{"formula": "C (amorphous)", "source": "experimental", "bulk plasmon energy [eV]": 25}
{"formula": "Ni", "source": "experimental", "bulk plasmon energy [eV]": 20.7}